Experimental results

Cs2ZnSn3S8 (α, monoclinic) by measurement -> band gap 2.82 eV
NaAl11O17 (β-alumina) by measurement -> band gap 6.0 eV
AgSbO3 by measurement -> band gap 2.58 eV
GaSb (from conductivity slope or optical absorption edge, not stated which, 298 K) by measurement -> band gap 0.78 eV
Cd0.53Zn0.47O (film, dc reactive magnetron sputtered film) by measurement -> band gap 2.65 eV
Fe2O3 (Ia-3, film, β (cubic), epitaxial on ITO) by measurement -> band gap 1.9 eV
Bi20TiO32 by measurement -> band gap 2.36 eV
HfO2 (film, approximate) by measurement -> band gap 5.7 eV
CuGaSe2 (I-42d, chalcopyrite) by measurement -> band gap 1.6 eV
SrTaO2N by measurement -> band gap 2.1 eV
SiO2 (bulk) by measurement -> band gap 8.6 eV
SnI4(S8)2 (Fdd2) by measurement -> band gap 2.17 eV
CsPtI3 (film, perovskite) by measurement -> band gap 2.62 eV
Te3Cl2 (electrical conductivity vs temperature) by measurement -> band gap 1.35 eV
GaP (indirect, low temperature, photoluminescence excitation threshold) by measurement -> band gap 2.35 eV
Sb2Te3 (rhombohedral) by measurement -> band gap 0.3 eV